Experimental results

## Sr2FeMoO6 (I4/mmm, powder, tetragonal double perovskite)
Lab-measured results
magnetic order: ferrimagnetic